Reported measurements

[experimental] TlCoF3 (Pm-3m, cubic perovskite, 298 K): unit cell = a = 4.116 Å
[experimental] Pr2Fe14B (tetragonal): unit cell = a = 8.797 Å, c = 12.227 Å